Measured properties

U3Si2 | experimental | melting point 1665 °C
BiCl3 | experimental | melting point 236 °C
Al2Se3 (wurtzite) | experimental | melting point 977 °C
GeI4 (cubic) | experimental | melting point 146 °C